Laboratory data

formula, source, unit cell
CdMg3 (Mg3Cd type), experimental, c = 5.08 Å
RbHg(SCN)3 (monoclinic), experimental, "a = 11.407 Å, b = 4.167 Å, c = 11.103 Å"
LaF3 (DO6), experimental, "a = 7.17 Å, c = 7.34 Å"
"EuWO1.17N1.83 (Pm-3m, cubic perovskite)", experimental, a = 3.962 Å
Ni65.7In21.9N12.4 (cubic), experimental, a = 3.844 Å
"HgAl2Te4 (defect chalcopyrite or defect stannite, 298 K)", experimental, "a = 5.99 Å, c = 12 Å"
CdI2 (P-3m1), experimental, "a = 4.224 Å, c = 6.859 Å"
"Nb5Si3 (P63/mcm, Mn5Si3 type, carbon-stabilised)", experimental, a = 7.53 Å
"KAlSi2O6 (leucite (tetragonal), 298 K)", experimental, "a = 13.074 Å, c = 13.738 Å"
PbO (massicot (orthorhombic)), experimental, "a = 5.49 Å, b = 5.892 Å, c = 4.752 Å"
"CsAlTiO4 (powder, ABW type, Imma setting)", experimental, "a = 8.981 Å, b = 5.735 Å, c = 9.955 Å"
"Co1.4Ni0.6VO4 (Fd-3m, spinel)", experimental, a = 8.368 Å
Sr3Se(GeOSe3) (orthorhombic), experimental, "a = 12.237 Å, b = 6.215 Å, c = 12.026 Å"
CrMoN2 (hcp), experimental, "a = 2.85 Å, c = 4.58 Å"
"K2Te (Fm-3m, antifluorite)", experimental, a = 8.152 Å
"SrFe12O19 (P63/mmc, magnetoplumbite, along a, 298 K)", experimental, a = 5.864 Å